Researchers measured TaFeTe4 (C2/m, α, Fe 2p3/2, Fe(II) peak, C 1s reference, surface partly oxidised, for Fe) and found that its core-level binding energy is 709.4 eV. When Pt2Sn3 (3d5/2, treated at 400 °C in vacuum, for Sn) is measured, the core-level binding energy is 484 eV. Researchers measured Pt (Pt 4f7/2, for Pt) and found that its core-level binding energy is 71 eV. When NiO (1s, lattice oxygen, C 1s reference at 284.6 eV, for O) is measured, the core-level binding energy is 529.4 eV. When Pd (3d5/2, for Pd) is measured, the core-level binding energy is 335.6 eV. Researchers measured Mg (2p1/2, for Mg) and found that its core-level binding energy is 49.5 eV. When Cu2ZnSnS4 (film, 2p3/2, PLD film, annealed, for Cu) is measured, the core-level binding energy is 933 eV. When KBr (3d3/2, for Br) is measured, the core-level binding energy is 71.3 eV. Researchers measured Pm (3p1/2, for Pm) and found that its core-level binding energy is 1471.4 eV. When Cu (2p3/2, Fermi level reference, for Cu) is measured, the core-level binding energy is 932.8 eV. Researchers measured CrOOH (O 1s, average of database entries, for O) and found that its core-level binding energy is 531.2 eV. When SbSI (powder, 3d5/2, C 1s at 284.5 eV, for Sb) is measured, the core-level binding energy is 529.5 eV. When Ge (2p3/2, bulk Ge, for Ge) is measured, the core-level binding energy is 1217.2 eV. Researchers measured AlF1.4(OH)1.6(H2O)1 (powder, pyrochlore, Al 2p, charge reference C 1s 285 eV, for Al) and found that its core-level binding energy is 75.4 eV. Researchers measured Ti (Ti 2p line, for Ti) and found that its core-level binding energy is 454.4 eV. When HgS (black, 2p1/2, ref Au 4f7/2 84.0 eV, for S) is measured, the core-level binding energy is 162.9 eV.